Measured properties

According to lab measurements, NaCl (highly doped with 600 ppm CaCl2, for Ca) has an activation energy of diffusion of 0.87 eV. In the laboratory, CoO (Fm-3m, NaCl structure, in air, extrinsic cation vacancies from nonstoichiometry, for Co, 1223 to 1873 K) shows an activation energy of diffusion of 1.7 eV. According to lab measurements, Fe (for V, 1210 to 1607 K) has an activation energy of diffusion of 2.8 eV. According to lab measurements, Co (for Co) has an activation energy of diffusion of 2.9 eV. In the laboratory, Si (for Al) shows an activation energy of diffusion of 3.4 eV. In the laboratory, NaCl (intrinsic high-temperature region, for Na) shows an activation energy of diffusion of 1.8 eV. In the laboratory, Cd0.74Mn0.26Te (Te2-saturated vapour, for Mn, 723 to 1073 K) shows an activation energy of diffusion of 2.2 eV. In the laboratory, Ni (lattice self-diffusion, for Ni) shows an activation energy of diffusion of 3 eV.